{"formula": "Al2O3 (R-3c, corundum)", "source": "lab-measured", "bulk modulus [GPa]": 254.4}
{"formula": "InSb (293 K)", "source": "lab-measured", "bulk modulus [GPa]": 46.6}
{"formula": "BiVO4", "source": "lab-measured", "bulk modulus [GPa]": 150}
{"formula": "TiO2 (P42/mnm, rutile, isothermal, Murnaghan-Birch fit, 298 K)", "source": "lab-measured", "bulk modulus [GPa]": 197}
{"formula": "Mg2SiO4 (isothermal, isotropic average, 1200 K)", "source": "lab-measured", "bulk modulus [GPa]": 106.9}
{"formula": "K (isothermal, 300 K)", "source": "lab-measured", "bulk modulus [GPa]": 3.03}
{"formula": "MgF2 (P42/mnm, rutile, isothermal, Hill average from single-crystal constants, 293 K)", "source": "lab-measured", "bulk modulus [GPa]": 100.13}
{"formula": "Pd (Fm-3m, fcc, 298 K)", "source": "lab-measured", "bulk modulus [GPa]": 181}
{"formula": "IrTe2", "source": "lab-measured", "bulk modulus [GPa]": 126}
{"formula": "Mg1.8Fe0.2SiO4 (Pnma, olivine, adiabatic, 600 K)", "source": "lab-measured", "bulk modulus [GPa]": 124.1}
{"formula": "W", "source": "lab-measured", "bulk modulus [GPa]": 338}
{"formula": "Cu (298 K)", "source": "lab-measured", "bulk modulus [GPa]": 150}
{"formula": "Mg2SiO4 (β-phase)", "source": "lab-measured", "bulk modulus [GPa]": 172}
{"formula": "MnO (Fm-3m, rock salt, isothermal, 303 K)", "source": "lab-measured", "bulk modulus [GPa]": 156}
{"formula": "Cu2O (adiabatic, 298 K)", "source": "lab-measured", "bulk modulus [GPa]": 111.96}
{"formula": "PbF2 (Pnma, cotunnite type)", "source": "lab-measured", "bulk modulus [GPa]": 66}